[measured] ZnSe (F-43m): shear modulus = 29.1 GPa
[measured] Ce (Fm-3m, γ (fcc)): shear modulus = 12.1 GPa
[measured] PbMoO4 (Hill average from single-crystal elastic constants, 298 K): shear modulus = 25.05 GPa
[measured] B4C (ceramic, pressureless sintered, porosity below 2%, 22.5 mass% C (slight carbon excess)): shear modulus = 166 GPa
[measured] In: shear modulus = 3.73 GPa
[measured] Al2O3 (ceramic, commercial AD-995 alumina, specific gravity 3.84, not fully dense): shear modulus = 152 GPa
[measured] SiC (F-43m, β, ZnS type): shear modulus = 168 GPa
[measured] U: shear modulus = 70.6 GPa